Reported measurements

Ta (for H, 91 to 200 K) | lab-measured | activation energy of diffusion 3.86 kJ/mol
Cd (for Cd) | lab-measured | activation energy of diffusion 76.2 kJ/mol
NaCl (for Rb, 870 to 1020 K) | lab-measured | activation energy of diffusion 192 kJ/mol
CaCO3 (R-3c, calcite, wet conditions, oxygen transported as water, for O) | lab-measured | activation energy of diffusion 173 kJ/mol
Al2O3 (polycrystal, lattice diffusion, for Ni, 1493 to 1643 K) | lab-measured | activation energy of diffusion 435 kJ/mol
Al0.9767Si0.002Zn0.0213 (polycrystal, for Zn, 673 to 837 K) | lab-measured | activation energy of diffusion 118.9 kJ/mol
AuCd (for Cd, 573 to 863 K) | lab-measured | activation energy of diffusion 117.2 kJ/mol
SF6 (bcc, molecular self-diffusion, for SF6) | lab-measured | activation energy of diffusion 52.3 kJ/mol
Ni0.507Co0.493 (for Ni, 1377 to 1620 K) | lab-measured | activation energy of diffusion 255.8 kJ/mol
CaMgSi2O6 (diopside, 18O tracer, synthetic crystal, for O, along b, 1473 to 1643 K) | lab-measured | activation energy of diffusion 310 kJ/mol
Fe0.9669Cr0.0331 (polycrystal, for Cr, 1223 to 1473 K) | lab-measured | activation energy of diffusion 273.8 kJ/mol
BeO (for O, 1573 to 1973 K) | lab-measured | activation energy of diffusion 286.3 kJ/mol
Al0.4748Zn0.5252 (polycrystal, for Zn, 585 to 782 K) | lab-measured | activation energy of diffusion 100.53 kJ/mol
Zn (for Zn, in the basal plane, 513 to 683 K) | lab-measured | activation energy of diffusion 106 kJ/mol
Zn (for Zn, along c) | lab-measured | activation energy of diffusion 92 kJ/mol
Pd (Fm-3m, fcc, for H) | lab-measured | activation energy of diffusion 23.4 kJ/mol
WC (for W) | lab-measured | activation energy of diffusion 585 kJ/mol
Cu (for Tl, 1058 to 1269 K) | lab-measured | activation energy of diffusion 181 kJ/mol
Ti (β, dilute, below 1940 K, for N) | lab-measured | activation energy of diffusion 142 kJ/mol
Al (Fm-3m, fcc, self-diffusion, for Al) | lab-measured | activation energy of diffusion 144 kJ/mol
Na (Im-3m, A2, for Na) | lab-measured | activation energy of diffusion 44 kJ/mol
Ni (for Mg, 1400 to 1600 K) | lab-measured | activation energy of diffusion 235 kJ/mol
Nb (Im-3m, bcc, for Nb) | lab-measured | activation energy of diffusion 414 kJ/mol
Au0.95Al0.05 (polycrystal, for Al, 550 to 1150 K) | lab-measured | activation energy of diffusion 106 kJ/mol